Values from experiment

## Fe3B (approximate value)
Experimental results
Curie temperature: 800 K

## Mn5Sn3 (hexagonal)
Experimental results
Curie temperature: 263 K

## MnCr2S4 (Fd-3m, spinel)
Experimental results
Curie temperature: 75 K

## Bi2CoMnO6 (double perovskite)
Experimental results
Curie temperature: 95 K

## UP0.75S0.25 (Fm-3m, rocksalt, approximate; ferromagnetic only at intermediate temperatures, antiferromagnetic type IA below 20 K)
Experimental results
Curie temperature: 100 K

## Gd5Pd2
Experimental results
Curie temperature: 335 K

## ErFe2H3.94
Experimental results
Curie temperature: 275 K

## Ho
Experimental results
Curie temperature: 20.15 K

## Gd5Si2Ge2 (approximate, first-order transition)
Experimental results
Curie temperature: 274 K

## Tb
Experimental results
Curie temperature: 220.15 K

## Pr0.65Sr0.33Ca0.02MnO3 (Pnma, polycrystal, orthorhombic perovskite, in 0.05 T)
Experimental results
Curie temperature: 273 K

## MnP (Pnma, B31 type, orthorhombic, paramagnetic to ferromagnetic; double helical below 50 K)
Experimental results
Curie temperature: 291 K

## Pr0.38Nd0.36Pb0.26MnO3
Experimental results
Curie temperature: 185 K

## LaBaMn2O6 (A-site ordered perovskite, tetragonal, approximate; A-site ordered)
Experimental results
Curie temperature: 330 K

## TbNiBC (3D ferromagnetic ordering; 2D order from about 25 K, mixed ferro- and antiferromagnetic below 12.5 K)
Experimental results
Curie temperature: 15 K

## Fe65(Pt0.9Ir0.1)35
Experimental results
Curie temperature: 393 K